Experimental results

Q: What heat capacity has been measured for Mo (mean over range, 273 to 373 K)?
A: 24.89 J/(mol K).

Q: What heat capacity has been measured for Be (298 K)?
A: 16.98 J/(mol K).

Q: What heat capacity has been measured for Ag2S (rhombic, 298 K)?
A: 75 J/(mol K).

Task: give the experimental result for CaBr2 (298.15 K).
Answer: heat capacity 75.05 J/(mol K)

Q: What heat capacity has been measured for BiCl3 (298 K)?
A: 109 J/(mol K).

Task: give the experimental result for Tb (hexagonal close-packed, 273 K).
Answer: heat capacity 27.3 J/(mol K)

Q: What heat capacity has been measured for Zn (cast, pure, 291 K)?
A: 25.2 J/(mol K).

Task: give the experimental result for Ag (298.15 K).
Answer: heat capacity 25.74 J/(mol K)

Task: give the experimental result for FeWO4 (P2/c, ferberite, 298.15 K).
Answer: heat capacity 114.7 J/(mol K)

Task: give the experimental result for Gd3Ga5O12 (Ia-3d, garnet, undoped, approximate).
Answer: heat capacity 374 J/(mol K)

Task: give the experimental result for Sb (grey, 300 K).
Answer: heat capacity 24.4 J/(mol K)

Task: give the experimental result for Si (crystalline, 297 K).
Answer: heat capacity 20.12 J/(mol K)